Reported measurements

Pb (fcc) by measurement -> unit cell a = 4.939 Å
MoAlP (hexagonal) by measurement -> unit cell a = 4.757 Å
CdDy6Si2S14 (hexagonal) by measurement -> unit cell a = 9.831 Å, c = 5.605 Å
NaCl (powder, face-centered cubic) by measurement -> unit cell a = 5.64 Å
Ca35Al53Mg4Si5O128 (composition from X-ray microprobe) by measurement -> unit cell a = 27.78 Å, b = 21.7 Å, c = 5.13 Å
Ag0.225Zn0.775 (hP2) by measurement -> unit cell a = 2.823 Å, c = 4.427 Å
IrMn3 (Pm-3m, γ', ordered Cu3Au type) by measurement -> unit cell a = 3.794 Å
Zn5In2S8 (hexagonal) by measurement -> unit cell a = 3.86 Å
RhB (hexagonal) by measurement -> unit cell a = 3.309 Å, c = 4.224 Å
Li2S (Fm-3m, C1 (fluorite or antifluorite type)) by measurement -> unit cell a = 5.704 Å
Zr (Im-3m, β (bcc), 1135 K) by measurement -> unit cell a = 3.616 Å
Al2(PO4)(VO4)(H2O)8 (schoderite, monoclinic) by measurement -> unit cell a = 16.26 Å, b = 30.6 Å, c = 12.55 Å
YMnO3 (P63cm, hexagonal) by measurement -> unit cell c = 11.37 Å
Cs0.4Mg0.4Cu1.6F6 (hexagonal tungsten bronze) by measurement -> unit cell a = 7.231 Å, c = 7.419 Å
BiSbO4 (β-Sb2O4 type (monoclinic), axes may be relabelled to match related structures) by measurement -> unit cell a = 11.8 Å, b = 4.88 Å, c = 5.46 Å
LaAlO3 (trigonal perovskite) by measurement -> unit cell a = 5.364 Å, c = 13.12 Å
CsMgCl3 (hexagonal) by measurement -> unit cell a = 7.269 Å, c = 6.187 Å
BaSi (TlI type) by measurement -> unit cell a = 5.028 Å, b = 11.929 Å, c = 4.131 Å
Ag2Te (cubic, high-temperature phase above 137 C) by measurement -> unit cell a = 6.57 Å
V3Hg (Pm-3n, A15) by measurement -> unit cell a = 4.94 Å
BaTiO3 (R3m, rhombohedral, hexagonal axes) by measurement -> unit cell a = 5.656 Å, c = 6.951 Å
RhGe (P213, FeSi type (B20)) by measurement -> unit cell a = 4.862 Å
Mg12Si4O19(OH)2 (phase B) by measurement -> unit cell a = 10.588 Å, b = 14.097 Å, c = 10.073 Å
CsCd(NO2)3 (perovskite, cubic or pseudocubic cell) by measurement -> unit cell a = 5.39 Å